Mo2C | lab-measured | microindentation hardness 1479 kgf/mm²
TaB2 | lab-measured | microindentation hardness 1700 kgf/mm²
VB2 (50 g load, 293 K) | lab-measured | microindentation hardness 2080 kgf/mm²
Cd (projected-area hardness from both Knoop diagonals, 0.98 N load, high-purity metal) | lab-measured | microindentation hardness 23.1 kgf/mm²
WSi2 (C11b, 100 g load) | lab-measured | microindentation hardness 1310 kgf/mm²
CoSb3 (2.2e+17 carriers per cm³, skutterudite, undoped, n-type, 298 K) | lab-measured | microindentation hardness 370 kgf/mm²
MnS (Fm-3m, α, synthetic) | lab-measured | microindentation hardness 170 kgf/mm²
ZrGe2 (polycrystal, hot-pressed) | lab-measured | microindentation hardness 680 kgf/mm²
Ti0.78W0.22C (carbide phase in cemented carbide, nominal composition) | lab-measured | microindentation hardness 2200 kgf/mm²
LaB6 (Pm-3m, CaB6 type) | lab-measured | microindentation hardness 2770 kgf/mm²
HfC (NaCl type, 50-200 g load) | lab-measured | microindentation hardness 2900 kgf/mm²
Sb (film, electrodeposited, cyanide bath) | lab-measured | microindentation hardness 200 kgf/mm²
ZrSi2 (120 g load) | lab-measured | microindentation hardness 900 kgf/mm²
Na2BaTi2(Si2O7)2 (Ima2, batisite) | lab-measured | microindentation hardness 764 kgf/mm²
HfBe5 (P6/mmm, CaZn5 type) | lab-measured | microindentation hardness 1340 kgf/mm²
VN0.96 (load 100 g) | lab-measured | microindentation hardness 1310 kgf/mm²